Values from experiment

MgO (powder, from chloride calcined at 900 C) by measurement -> unit cell a = 4.211 Å
K8Os2O2(SO4)6(H2O)4 by measurement -> unit cell a = 10.288 Å, b = 10.481 Å, c = 14.191 Å
K12Nb14O41 (orthorhombic, metastable phase) by measurement -> unit cell a = 8.81 Å, b = 21.55 Å, c = 3.76 Å
Nd2NiO4 (I4/mmm, K2MgF4 type) by measurement -> unit cell a = 3.81 Å, c = 12.31 Å
UAl21W2 by measurement -> unit cell a = 10.247 Å, c = 14.491 Å
V6C5 (P31, trigonal, ordered) by measurement -> unit cell a = 5.09 Å, c = 14.4 Å
Cu1.87Ba6Zn1.06Sn4S16 (cubic) by measurement -> unit cell a = 14.56 Å
NaPuF4 (β2-Na2ThF6 type) by measurement -> unit cell a = 6.13 Å, c = 3.75 Å